Values from experiment

compound & method & heat capacity [J/(mol K)] \\
\hline
FeF3 (R-3c, D0_12, 298 K) & experiment & 91 \\
Nb (mean over range, 273 to 373 K) & experiment & 24.2 \\
Ag3Sb (dyscrasite, 298 K) & experiment & 101.7 \\
Mg & experiment & 23.1 \\
ZnO (zincite) & experiment & 40 \\
PbCl2 (273 K) & experiment & 75.67 \\
Ca(H2PO4)2(H2O) (298 K) & experiment & 259.2 \\
Na2Ti2O5 (298.15 K) & experiment & 193.4 \\
Sn (293 K) & experiment & 27.1 \\
Er2(SO4)3 (298 K) & experiment & 272 \\
Na2CO3 (constant value given for range, 288 to 371 K) & experiment & 121 \\
MnSi (298.15 K) & experiment & 45.93 \\
PbO (yellow, 298 K) & experiment & 48.5 \\
AlB2 (298.15 K) & experiment & 43.64 \\
AlCl3(H2O)6 (chloraluminite, 298.15 K) & experiment & 296.2 \\
Ca5(PO4)3OH (298.15 K) & experiment & 385.1 \\
Mg (mean over 0-100 C, 273 to 373 K) & experiment & 25.45 \\
Cr (solid) & experiment & 24 \\
Al2O3 (sapphire, 300 K) & experiment & 77.5 \\
KBr (Fm-3m, B1, 298 K) & experiment & 53.62 \\
CaSO4(H2O)2 (298 K) & experiment & 178.6 \\
Ba (298 K) & experiment & 28 \\
Co (298 K) & experiment & 25.06 \\
CaF2 & experiment & 68.7 \\
Cr (293 K) & experiment & 23.91 \\
LiTaO3 (298 K) & experiment & 100 \\
As (R-3m, α, 298 K) & experiment & 24.43 \\
W (average specific heat of solid) & experiment & 23.9 \\
K (288 K) & experiment & 27.2 \\
Cu (technically pure, 298 K) & experiment & 24.3 \\
Na3AlF6 (cryolite, 316 K) & experiment & 221.3 \\
Cu0.902Zn0.098 (α (fcc), 90-10 brass by weight, 298 K) & experiment & 24.2 \\